Measured properties

## NaCl (Fm-3m, halite)
Measured results
transverse speed of sound: 2.63 km/s

## MgO (Fm-3m, rock salt, Hill average from single-crystal constants, 300 K)
Measured results
transverse speed of sound: 6.049 km/s

## CdGeO3 (polycrystal, complex structure, not garnet, bulk density 5.71 g/cm3)
Measured results
transverse speed of sound: 2.44 km/s

## Al2O3 (sapphire)
Measured results
transverse speed of sound: 6.42 km/s

## BeB2 (ceramic, contains a small amount of Be2B, sample density 2.25 g/cm3)
Measured results
transverse speed of sound: 8.28 km/s

## CsBr (Pm-3m, polycrystal, CsCl structure, derived from elastic constants and density, VRH average)
Measured results
transverse speed of sound: 1.393 km/s

## Ti
Measured results
transverse speed of sound: 3.1 km/s

## Al2SiO5 (sillimanite, Reuss average from single-crystal constants)
Measured results
transverse speed of sound: 5.204 km/s

## Na0.42Ca0.58Al1.58Si2.42O8 (plagioclase, displacement along [100], along [001])
Measured results
transverse speed of sound: 3.49 km/s

## MgSiO3 (orthorhombic perovskite, isotropic aggregate, Hill average from single-crystal moduli, 298 K)
Measured results
transverse speed of sound: 6.69 km/s

## NaCl (Fm-3m, rock salt, Hill average from single-crystal constants, 297 K)
Measured results
transverse speed of sound: 2.605 km/s

## Ag (approximate)
Measured results
transverse speed of sound: 1.6 km/s

## Mg2SiO4 (Pnma, polycrystal, olivine structure, bulk density 3.164 g/cm3)
Measured results
transverse speed of sound: 4.94 km/s

## TiO2 (P42/mnm, rutile, Hill average from single-crystal constants, 298 K)
Measured results
transverse speed of sound: 5.137 km/s

## SnTe (Fm-3m, NaCl type, polarised along [1-10], along [110], 298 K)
Measured results
transverse speed of sound: 2.869 km/s

## Cu
Measured results
transverse speed of sound: 2.32 km/s

## Pb5(GeO4)(VO4)2 (polarised along x, along y)
Measured results
transverse speed of sound: 1.66 km/s

## ZnS (hexagonal, along c, 293 K)
Measured results
transverse speed of sound: 2.627 km/s

## CaGeO3 (I41/a, garnet (tetragonal))
Measured results
transverse speed of sound: 3.91 km/s

## Fe1.92Mg0.69Ca0.33Mn0.06Al2Si3O12 (Ia-3d, garnet, along [100])
Measured results
transverse speed of sound: 4.82 km/s

## CdSe (300 K)
Measured results
transverse speed of sound: 1.54 km/s

## Na0.84Ca0.16Al1.16Si2.84O8 (plagioclase, displacement along [100], along [011])
Measured results
transverse speed of sound: 3.36 km/s

## KNiF3 (Pm-3m, perovskite, Hill average of measured single-crystal constants, 298 K)
Measured results
transverse speed of sound: 3.382 km/s

## Mg0.8Fe0.2SiO3 (bronzite (orthopyroxene), displacement along [100], along [001])
Measured results
transverse speed of sound: 4.741 km/s